formula	heat of fusion (experimental) [kJ/mol]
NaTl	17
Cs	2.088
Zn (hcp)	7.387
SO3 (γ)	9.5
Zn	7.39
NiF2	69
SnBr4	11.92
O2 (I)	0.4435